{"formula": "GaAs (approximate, depends on doping and preparation)", "source": "lab-measured", "electron mobility [cm²/(V s)]": 8500}
{"formula": "ZnO (film, 9.2e+20 carriers per cm³, Al-doped, sputtered at 250 C, annealed 400 C, Hall)", "source": "lab-measured", "electron mobility [cm²/(V s)]": 1.904}
{"formula": "In2O3 (film, n-type, Ti-doped (2 wt% Ti target), sputtered, as-deposited, Hall, 298 K)", "source": "lab-measured", "electron mobility [cm²/(V s)]": 19.2}
{"formula": "InN (relatively pure samples, Hall, 300 K)", "source": "lab-measured", "electron mobility [cm²/(V s)]": 3100}